In the laboratory, Cu0.948Zn0.052 (α-brass, for Zn, 1043 to 1193 K) shows a diffusion prefactor D0 of 0.066 cm²/s.
According to lab measurements, V (bcc, for H) has a diffusion prefactor D0 of 0.00029 cm²/s.
In the laboratory, Mg1.88Fe0.12SiO4 (olivine, chemical diffusion, for Ni, along b, 1422 to 1507 K) shows a diffusion prefactor D0 of 0.34 cm²/s.
According to lab measurements, Al (for Ag, 644 to 928 K) has a diffusion prefactor D0 of 0.118 cm²/s.